Laboratory data

compound & method & pressure derivative of the bulk modulus \\
\hline
KBr (Fm-3m, rock-salt) & experiment & 5.39 \\
Ag (isothermal, 298 K) & experiment & 4.681 \\
Rb (powder, isothermal) & experiment & 3.62 \\
KBr (adiabatic) & experiment & 5.39 \\
CsCl & experiment & 5.68 \\
Mn (α) & experiment & 5 \\
NaF (villiaumite, isothermal) & experiment & 5.7 \\
SrTiO3 (isothermal, 298 K) & experiment & 4.4 \\
TlS (R-3m, polycrystal, α-NaFeO2 type (TlS II), 298 K) & experiment & 4.5 \\
BN (hexagonal, isothermal, 298 K) & experiment & 15 \\
Mg3Al2Si3O12 (Ia-3d, pyrope) & experiment & 3.5 \\
Mg1.5Fe0.5SiO4 (Imma, wadsleyite, 298 K) & experiment & 7.1 \\
CaO (adiabatic) & experiment & 6 \\
H2O (ice VIII, extrapolated to zero pressure, same equation of state taken for ice VII and VIII, 265 K) & experiment & 4.66 \\
SnO2 (P42/mnm, cassiterite) & experiment & 7.4 \\
Ba (isothermal, 298 K) & experiment & 1.725 \\
Mg1.7Fe0.22H0.15SiO4 (Fd-3m, ringwoodite, hydrous, 0.93 wt% H2O, compressed to 11.2 GPa) & experiment & 7.9 \\
CaSiO3 & experiment & 4.1 \\
Rb (isothermal) & experiment & 4.15 \\
NiBr2 & experiment & 4.8 \\
KBr (Fm-3m, NaCl structure, isothermal pressure derivative of adiabatic modulus, 298 K) & experiment & 5.56 \\
Ni3P (I-4, schreibersite, isothermal, 3rd-order Birch-Murnaghan fit, powder and single-crystal data combined, 298 K) & experiment & 4.5 \\
Ti2O3 & experiment & 4.1 \\
FeTiO3 (R-3, ilmenite) & experiment & 8 \\